Some typical values of the band gap are 2.75 eV for bismuth oxide bromide and 6.5 eV for YAG (Y3Al5O12).